{"formula": "La1.7Sm0.1Sr0.2CuO4 (onset, nominal oxygen content)", "source": "measured", "superconducting temperature [K]": 32}
{"formula": "Nb3Al (zero applied field)", "source": "measured", "superconducting temperature [K]": 18.8}
{"formula": "Ge2Y (I41/amd, Cc (tetragonal))", "source": "measured", "superconducting temperature [K]": 3.8}
{"formula": "Bi2CaSr2Cu2O8 (oxygen excess)", "source": "measured", "superconducting temperature [K]": 90}